compound	unit cell (measured)
Co3(SeO3)3(H2O) (powder)	a = 8.12 Å, b = 8.438 Å, c = 8.534 Å
UO3 (UO3(I), hexagonal, orthohexagonal axes)	a = 6.864 Å, b = 3.963 Å, c = 4.16 Å
CsI (Fm-3m, β, rock-salt)	a = 7.66 Å
CdAs (orthorhombic)	a = 5.993 Å, b = 7.819 Å, c = 8.011 Å
Sr(Ni0.33Ta0.67)O3 (hexagonal ordered Ba(Sr0.33Ta0.67)O3 type perovskite)	a = 5.607 Å, c = 6.923 Å
Mg2La (Fd-3m, Cu2Mg type)	a = 8.787 Å
K3TaO4 (body-centered orthorhombic)	a = 14.19 Å, b = 17.04 Å, c = 12.41 Å
TlI (Pm-3m, CsCl type)	a = 4.206 Å
TiB2 (P6/mmm, AlB2 type)	c = 3.227 Å
Nb3Rh0.90Co0.10 (Pm-3n, Cr3Si type)	a = 5.135 Å
AuAl (distorted MnP type, monoclinic)	a = 6.42 Å, b = 3.33 Å, c = 6.34 Å
Mg10Si3O14(OH)4 (superhydrous phase B, 300 K)	a = 5.103 Å, b = 13.998 Å, c = 8.725 Å